WO3 (β, triclinic, 283 K) by measurement -> unit cell a = 7.3 Å, b = 7.52 Å, c = 7.69 Å
EuCl2 (PbCl2 type) by measurement -> unit cell a = 8.914 Å, b = 7.499 Å, c = 4.493 Å
KCoF3 (perovskite) by measurement -> unit cell a = 4.071 Å
Lu0.275Rh0.725 (Fd-3m, C15) by measurement -> unit cell a = 7.355 Å
Ca6(Si2O7)(OH)6 (P3, jaffeite) by measurement -> unit cell a = 10.035 Å, c = 7.499 Å
Ga (α, orthorhombic) by measurement -> unit cell a = 4.519 Å, b = 7.657 Å, c = 4.526 Å
Nb0.2Re0.8 (I-43m, α-Mn type (χ phase)) by measurement -> unit cell a = 9.648 Å
MnAl2(PO4)2(OH)2(H2O)6 (kayrobertsonite, triclinic, 100 K) by measurement -> unit cell a = 10.049 Å, b = 10.205 Å, c = 6.083 Å